[experimental] Fe0.938Si0.062 (grain-oriented, 3.20% Si by weight): resistivity = 48 μΩ cm
[experimental] Fe (electrical conductivity): resistivity = 9.9 μΩ cm
[experimental] Al (polycrystal, annealed wire, 99.5% purity, 293 K): resistivity = 2.825 μΩ cm
[experimental] PrSi2 (293 K): resistivity = 126 μΩ cm
[experimental] Zn (in the basal plane, 273 K): resistivity = 5.8 μΩ cm
[experimental] Sc (residual resistivity subtracted, 200 K): resistivity = 29.8 μΩ cm
[experimental] Pb (ideal resistivity, 250 K): resistivity = 17.43 μΩ cm
[experimental] TiSi2 (Fddd, film, C54, approximate typical value for low-resistivity silicide film): resistivity = 15 μΩ cm
[experimental] Rh (given as electrical conductivity): resistivity = 4.55 μΩ cm
[experimental] Cu (polycrystal, high-conductivity copper bar, 363 K): resistivity = 2.2 μΩ cm
[experimental] Zr: resistivity = 42.11 μΩ cm
[experimental] Os (printed as electrical conductivity, 293 K): resistivity = 9.52 μΩ cm
[experimental] Cu (973.2 K): resistivity = 6.55 μΩ cm
[experimental] Ni66Co34 (film, 550 Å thick): resistivity = 15 μΩ cm
[experimental] Al (electrical conductivity, near room temperature, 298 K): resistivity = 2.65 μΩ cm
[experimental] Ni (film, electroplated, as deposited): resistivity = 7 μΩ cm